Measured properties

As measured, Al2O3 (polycrystal, 300 K) is found to have a density of 3970 kg/m³.
Bi (rhombohedral, 298 K) was studied experimentally, and its density equals 9810 kg/m³.